Experimental results

Experiment gives C (pyrolytic carbon, pyrolytic carbon, high-temperature CVD, along c, 773 K) a linear thermal expansion coefficient of 25 10⁻⁶/K.
Experiment gives SiO2 (amorphous, fused silica, 293 to 1173 K) a linear thermal expansion coefficient of 0.5 10⁻⁶/K.
Experiments find that BeO (ceramic, 99.6% pure, 298 to 673 K) has a linear thermal expansion coefficient of 8 10⁻⁶/K.
Experiment gives Ga2O3 (β, along [001], 298 K) a linear thermal expansion coefficient of 1.74 10⁻⁶/K.
Experiments find that ZrSiO4 (I41/amd, zircon, 293 to 1273 K) has a linear thermal expansion coefficient of 4.2 10⁻⁶/K.
Experiments find that Cu (300 K) has a linear thermal expansion coefficient of 15.81 10⁻⁶/K.
Experiment gives B4C (ceramic, hot-pressed, 293 to 1273 K) a linear thermal expansion coefficient of 5.6 10⁻⁶/K.
Experiments find that B4C (mean coefficient up to this temperature, 1056 K) has a linear thermal expansion coefficient of 4.68 10⁻⁶/K.
Experiments find that MgGa2O4 (Fd-3m, spinel, 1673 K) has a linear thermal expansion coefficient of 18 10⁻⁶/K.
Experiments find that ZrSiO4 (I41/amd, ceramic, zircon, not stated whether mean up to T, 1773 K) has a linear thermal expansion coefficient of 4.2 10⁻⁶/K.
Experiments find that Ti (10 K) has a linear thermal expansion coefficient of 0.025 10⁻⁶/K.
Experiments find that Al (373 K) has a linear thermal expansion coefficient of 23.8 10⁻⁶/K.